[measured] Ge (diamond-type cubic): unit cell = a = 5.659 Å
[measured] GaN (P63mc, wurtzite, 298 K): unit cell = a = 3.191 Å, c = 5.185 Å
[measured] La0.67Ca0.33MnO3 (pseudocubic perovskite cell, bulk): unit cell = a = 3.867 Å
[measured] Na4.23K0.167Mg0.167Ca3.74Al12.32Si67.68O160 (terranovaite (TER zeolite), hydrated, over 29 H2O per formula unit not in formula): unit cell = a = 9.747 Å, b = 23.88 Å, c = 20.068 Å